As measured, PrB6 (for Pr, 293 to 713 K) is found to have an effective paramagnetic moment of 3.37 μB. As measured, K2Mn(SO4)2(H2O)6 (high-spin, for Mn) is found to have an effective paramagnetic moment of 5.9 μB. As measured, ErNiGe2 (Cmcm, CeNiSi2 type, for Er) is found to have an effective paramagnetic moment of 9.69 μB. CeHg5 (for Ce) was studied experimentally, and its effective paramagnetic moment equals 2.7 μB. PrRhSn (Fe2P type, for Pr) was studied experimentally, and its effective paramagnetic moment equals 3.62 μB. LaErO3 (Pnma, for Er) was studied experimentally, and its effective paramagnetic moment equals 9.45 μB. As measured, CeInPt4 (cubic, Curie-Weiss fit 100-300 K, for Ce) is found to have an effective paramagnetic moment of 2.54 μB. As measured, TbIr2Si2 (P, for Tb) is found to have an effective paramagnetic moment of 9.78 μB. YbNi3Al9 (R32, ErNi3Al9 type, Curie-Weiss fit above 80 K, for Yb, along a) was studied experimentally, and its effective paramagnetic moment equals 4.55 μB. As measured, NiCl2 (CdCl2 type, for Ni) is found to have an effective paramagnetic moment of 3.3 μB. Ce2S3 (β, for Ce) was studied experimentally, and its effective paramagnetic moment equals 2.3 μB. PrH2 (polycrystal, for Pr) was studied experimentally, and its effective paramagnetic moment equals 3.69 μB. As measured, MoCl5 (for Mo, 293 K) is found to have an effective paramagnetic moment of 1.6 μB. ErNiSb (F-43m, half-Heusler, MgAgAs type, for Er) was studied experimentally, and its effective paramagnetic moment equals 9.7 μB. GdBe13 (above 19 K, for Gd) was studied experimentally, and its effective paramagnetic moment equals 7.82 μB. As measured, TlMnF3 (for Mn) is found to have an effective paramagnetic moment of 6.25 μB.